Laboratory data

Researchers measured LaOCl (P4/nmm, powder, PbFCl type, along a, 301 to 793 K) and found that its linear thermal expansion coefficient is 14 10⁻⁶/K.
When Ti (600 K) is measured, the linear thermal expansion coefficient is 9.9 10⁻⁶/K.
Researchers measured Cu (polycrystal, commercially pure C1100, 293 to 473 K) and found that its linear thermal expansion coefficient is 17 10⁻⁶/K.
Researchers measured SrB6O10 (ceramic, crystallised from pressed glass powder, 293 to 873 K) and found that its linear thermal expansion coefficient is 8 10⁻⁶/K.